Reported measurements

Q: What linear thermal expansion coefficient has been measured for Mg (P63/mmc, hcp, along c, 293 to 373 K)?
A: 27.5 10⁻⁶/K.

Task: give the experimental result for CaF2 (200 K).
Answer: linear thermal expansion coefficient 15.6 10⁻⁶/K